Bi0.875Sm0.125FeO3 (rhombohedral) by measurement -> piezoelectric coefficient d33 45 pC/N
Pb((Zn0.3333Nb0.6667)0.3(Zr0.47Ti0.53)0.7)O3 (ceramic, perovskite, fine-grained, mean grain size 0.65 um) by measurement -> piezoelectric coefficient d33 380 pC/N
Ba0.85Ca0.15Zr0.1Ti0.9O3 (approximate, near polymorphic phase boundary) by measurement -> piezoelectric coefficient d33 600 pC/N
(Ba0.85Ca0.15)(Ti0.9Zr0.1)O3 (ceramic, poled) by measurement -> piezoelectric coefficient d33 423 pC/N
AlN (P63mc, wurtzite, approximate) by measurement -> piezoelectric coefficient d33 5.5 pC/N
Bi0.44Pb0.56Sc0.25Ga0.19Ti0.56O3 (ceramic, perovskite) by measurement -> piezoelectric coefficient d33 151 pC/N
PbZn0.3067Nb0.6133Ti0.08O3 (effective coefficient for the cut, along [001]) by measurement -> piezoelectric coefficient d33 2070 pC/N
(Bi0.5Na0.5TiO3)0.805(Bi0.5K0.5TiO3)0.18(BiCrO3)0.015 by measurement -> piezoelectric coefficient d33 168 pC/N
PbTiO3 (film, polycrystalline thin film, approximate value) by measurement -> piezoelectric coefficient d33 50 pC/N
Ba0.9Ca0.1Ti0.9Sn0.1O3 (coexisting orthorhombic and tetragonal, doped with 0.03 mol% La2O3) by measurement -> piezoelectric coefficient d33 496 pC/N
Bi4Ti2.985(Cu0.3333Ta0.6667)0.015O12 (ceramic, 298 K) by measurement -> piezoelectric coefficient d33 34 pC/N
Bi0.4625Na0.4625Ba0.075TiO3 (ceramic, 001-textured 74%, Bi4Ti3O12 template) by measurement -> piezoelectric coefficient d33 202 pC/N